Experimental results

As measured, Fe2O3 (γ, B site, for Fe, 300 K) is found to have a hyperfine field of 50.3 T.
PrCo3FeB (6i1 site, for Fe, 298 K) was studied experimentally, and its hyperfine field equals 14.61 T.
BaFe12O19 (powder, 2a site, for Fe, 298 K) was studied experimentally, and its hyperfine field equals 50.5 T.
Fe0.64Ni0.36 (component of multiphase Ni0.25Fe0.75Si2 sample, for Fe, 298 K) was studied experimentally, and its hyperfine field equals 30.9 T.
As measured, FeSn (P6/mmm, B35, average over sextets, for Fe, 359 K) is found to have a hyperfine field of 5.6 T.
Fe2O3 (R-3c, powder, hematite, minor phase in strontium ferrite, for Fe, 298 K) was studied experimentally, and its hyperfine field equals 51.5 T.
Fe2O3 (R-3c, hematite, for Fe, 4.2 K) was studied experimentally, and its hyperfine field equals 54.56 T.
As measured, Gd2Fe14B (8j1 site, for Fe, 298 K) is found to have a hyperfine field of 31.3 T.
Mg0.8Y0.2Fe1.933O4 (powder, spinel, tetrahedral A site, average of distribution, fine-grained sol-gel powder, for Fe, 10 K) was studied experimentally, and its hyperfine field equals 51.2 T.
As measured, Fe2O3 (R-3c, hematite, natural hematite in desert soil, for Fe) is found to have a hyperfine field of 51.9 T.
Fe (dilute impurity in iron host, for Dy) was studied experimentally, and its hyperfine field equals 610 T.
As measured, FeS (P-62c, troilite, natural, in Barwell L6 chondrite, for Fe) is found to have a hyperfine field of 31 T.
TbMn6Sn5.4Ga0.6 (Sn-2e site, moments along c, for Sn, 167 K) was studied experimentally, and its hyperfine field equals 12.39 T.
As measured, Sr0.7Nd0.3Fe9.7Co0.3O19 (P63/mmc, powder, magnetoplumbite, 4f2 site, nominal Fe-deficient composition, for Fe, 298 K) is found to have a hyperfine field of 51.6 T.
As measured, Fe2O3 (R-3c, polycrystal, hematite, for Fe, 4.2 K) is found to have a hyperfine field of 53.8 T.
Fe3Ge (Pm-3m, L1_2, for Fe, 298 K) was studied experimentally, and its hyperfine field equals 24.7 T.